Experiment gives Al2O3 (ceramic, hot-pressed) a density of 3.9 g/cm³. Experiment gives Al2O3 (corundum) a density of 4 g/cm³. Experiment gives BaSO3 a density of 4.4 g/cm³. Experiment gives UO2 (solid just below melting point) a density of 9.7 g/cm³. Experiments find that Na2CaMg(PO4)2 (brianite, X-ray density) has a density of 3.2 g/cm³. Experiment gives Rb (170 K) a density of 1.6 g/cm³. Experiment gives Ca2SiO4 (α'L, high-temperature polymorph) a density of 3.2 g/cm³. Experiments find that Ti (one of several solid forms) has a density of 4.5 g/cm³. Experiment gives Ti3GeC2 a density of 5.5 g/cm³. Experiment gives Ag2Ba6MnSn4S16 (cubic) a density of 4.3 g/cm³. Experiments find that Cs2MoO4 (ceramic, orthorhombic, theoretical density from X-ray lattice parameters, 298 K) has a density of 4.4 g/cm³. Experiments find that Ti (printed as relative density, 298 K) has a density of 4.5 g/cm³. Experiment gives Ni0.9505Mn0.0495 (polycrystal, 293 K) a density of 8.8 g/cm³. Experiment gives Nd (hexagonal) a density of 7 g/cm³. Experiment gives MnO(OH) (manganite, mineral, listed as specific gravity) a density of 4.3 g/cm³. Experiment gives Ca(UO2)2Si2O7(H2O)6 (P21, uranophane) a density of 3.8 g/cm³. Experiment gives Si (Fd-3m, diamond, 293 K) a density of 2.3 g/cm³. Experiments find that Ni3C has a density of 8 g/cm³. Experiments find that SiO2 (amorphous, film, UV photo-oxidized Si, 172 nm irradiation) has a density of 2.3 g/cm³. Experiment gives Na12(AlO2)12(SiO2)12(H2O)27 (zeolite A, hydrated zeolite) a density of 2 g/cm³. Experiments find that Na2SO4(H2O)10 (monoclinic, listed as specific gravity) has a density of 1.5 g/cm³. Experiments find that Pt (Fm-3m, fcc, 293 K) has a density of 21 g/cm³. Experiment gives NH4H2PO4 (given as specific gravity, 293 K) a density of 1.8 g/cm³. Experiment gives Co5TaB2 a density of 10 g/cm³. Experiments find that Ca(Sc0.5Re0.5)O3 (perovskite-type) has a density of 5.6 g/cm³. Experiment gives CsZnGdSe3 (orthorhombic, X-ray density from lattice parameters, 153 K) a density of 5.4 g/cm³. Experiment gives CuAl2 (θ) a density of 4.3 g/cm³. Experiments find that Au0.354Ag0.646 has a density of 14 g/cm³. Experiments find that CaMn(SiO4)(OH) (P212121, mozartite, calculated from unit cell) has a density of 3.7 g/cm³. Experiments find that HoB4 (tetragonal) has a density of 6.9 g/cm³. Experiment gives PbO2 (plattnerite, given as specific gravity) a density of 9.4 g/cm³. Experiments find that Mo2B (tetragonal) has a density of 9.2 g/cm³.